Values from experiment

In the laboratory, K13.6Na13.1Ba73.3Nb173.3O519.9 (tetragonal tungsten bronze) shows a unit cell of a = 12.508 Å, c = 4.012 Å. In the laboratory, K3BP2 (monoclinic) shows a unit cell of a = 9.362 Å, b = 8.894 Å, c = 9.013 Å.